formula & method & unit cell \\
\hline
Cu2CdGeSe4 (β, orthorhombic) & experiment & b = 6.87 Å \\
Fe & experiment & a = 2.86 Å \\
CuGe2P3 (F-43m, sphalerite) & experiment & a = 5.38 Å \\
Mn5(OH)4(PO4)2 (gatehouseite) & experiment & a = 9.1 Å, b = 5.69 Å, c = 18 Å \\
Ru7B3 (P63mc) & experiment & a = 7.47 Å, c = 4.71 Å \\
U5Ge3 (P63/mcm, hexagonal) & experiment & a = 8.58 Å, c = 5.79 Å \\
Mn2SiS4 (orthorhombic) & experiment & b = 7.42 Å \\
K3PCr4O16 & experiment & a = 9.51 Å, b = 11.74 Å, c = 14.74 Å \\
C23.8HgBr2 (stage 3 graphite intercalation compound, c-axis identity period (layer repeat)) & experiment & c = 16.84 Å \\
GdCo0.7Cu0.3 (I41/amd, MoB type) & experiment & a = 3.9 Å, c = 20.63 Å \\
Cu2TiAl (Pm-3m, CsCl type) & experiment & a = 2.94 Å \\
Fe9B2P (P42/n, Ti3P type) & experiment & a = 8.81 Å, c = 4.38 Å \\
Sc2O3 (Ia-3, cubic C-type (bixbyite)) & experiment & a = 9.85 Å \\
LaCrO3 (orthorhombic) & experiment & b = 7.79 Å, c = 5.48 Å \\
Ca(OH)2 (P-3m1, Cd(OH)2 type, 293 K) & experiment & a = 3.59 Å, c = 4.91 Å \\
Na0.7FePO4 (powder, olivine, 295 K) & experiment & a = 10.28 Å, b = 6.08 Å, c = 4.94 Å \\
CePtGe2 (YIrGe2 type) & experiment & a = 4.43 Å, b = 16.48 Å, c = 8.79 Å \\
Sr2CoReO6 (I4/m, rock-salt-ordered double perovskite) & experiment & a = 5.57 Å, c = 7.95 Å \\
SiO2 (P41212, α cristobalite) & experiment & a = 4.97 Å, c = 6.92 Å \\
Fe13B5Ru2 (P42/n, Ti3P type) & experiment & c = 4.32 Å \\
PrSi2 (I41/amd, Cc (ThSi2 type)) & experiment & c = 13.76 Å \\
Mg3Bi2 (P-3m1, α (low-temperature), La2O3 type) & experiment & a = 4.67 Å, c = 7.42 Å \\
Th2N3 (P-3m1, La2O3 type) & experiment & a = 3.88 Å, c = 6.17 Å \\
VO & experiment & a = 4.07 Å \\